{"formula": "Li2SO4 (298 K)", "source": "experimental", "formation enthalpy [kJ/mol]": -1434}
{"formula": "Ni(NO3)2(H2O)6 (298 K)", "source": "experimental", "formation enthalpy [kJ/mol]": -2223}
{"formula": "BaSO4", "source": "experimental", "formation enthalpy [kJ/mol]": -1470}
{"formula": "TlF3 (orthorhombic)", "source": "experimental", "formation enthalpy [kJ/mol]": -573}
{"formula": "PdCl2 (298 K)", "source": "experimental", "formation enthalpy [kJ/mol]": -189.9}
{"formula": "HgI2 (yellow, 298 K)", "source": "experimental", "formation enthalpy [kJ/mol]": -102.9}
{"formula": "Gd2O3 (monoclinic)", "source": "experimental", "formation enthalpy [kJ/mol]": -1819}
{"formula": "MgSO4", "source": "experimental", "formation enthalpy [kJ/mol]": -1263.6}
{"formula": "Am(OH)3 (crystalline, 241Am, 298.15 K)", "source": "experimental", "formation enthalpy [kJ/mol]": -1343.6}
{"formula": "WC (298 K)", "source": "experimental", "formation enthalpy [kJ/mol]": -40.041}
{"formula": "PCl5 (298 K)", "source": "experimental", "formation enthalpy [kJ/mol]": -443}
{"formula": "CsO2 (298 K)", "source": "experimental", "formation enthalpy [kJ/mol]": -297}
{"formula": "Co9S8", "source": "experimental", "formation enthalpy [kJ/mol]": -746}
{"formula": "NaI (298 K)", "source": "experimental", "formation enthalpy [kJ/mol]": -287.8}
{"formula": "Na2SeO4 (298 K)", "source": "experimental", "formation enthalpy [kJ/mol]": -1069}
{"formula": "CaH2", "source": "experimental", "formation enthalpy [kJ/mol]": -184}
{"formula": "BaO", "source": "experimental", "formation enthalpy [kJ/mol]": -556}
{"formula": "ThO2 (298 K)", "source": "experimental", "formation enthalpy [kJ/mol]": -1227}
{"formula": "EuCl3 (hexagonal)", "source": "experimental", "formation enthalpy [kJ/mol]": -916}
{"formula": "Na2CO3(H2O)10 (298 K)", "source": "experimental", "formation enthalpy [kJ/mol]": -4081.3}
{"formula": "Ag2O3 (298 K)", "source": "experimental", "formation enthalpy [kJ/mol]": 33.9}
{"formula": "Rb2O (constant-enthalpy free-energy fit from 298 K, 298 K)", "source": "experimental", "formation enthalpy [kJ/mol]": -330.1}
{"formula": "NaAlSi2O6 (jadeite, 298.15 K)", "source": "experimental", "formation enthalpy [kJ/mol]": -3027.8}
{"formula": "VN (face centred cubic)", "source": "experimental", "formation enthalpy [kJ/mol]": -218}
{"formula": "U3As4 (298.15 K)", "source": "experimental", "formation enthalpy [kJ/mol]": -720}
{"formula": "RbH (cubic, 298 K)", "source": "experimental", "formation enthalpy [kJ/mol]": -59}
{"formula": "FeO (298 K)", "source": "experimental", "formation enthalpy [kJ/mol]": -271.9}
{"formula": "Cs2U2O7 (298.15 K)", "source": "experimental", "formation enthalpy [kJ/mol]": -3220}
{"formula": "RbCl (Fm-3m, B1, 298.15 K)", "source": "experimental", "formation enthalpy [kJ/mol]": -435.4}
{"formula": "NH4ClO4 (orthorhombic, 298 K)", "source": "experimental", "formation enthalpy [kJ/mol]": -295}
{"formula": "Gd2O3 (cubic, 298 K)", "source": "experimental", "formation enthalpy [kJ/mol]": -1826.9}
{"formula": "Ca3Al2Si3O12 (grossular, 298 K)", "source": "experimental", "formation enthalpy [kJ/mol]": -6632.8}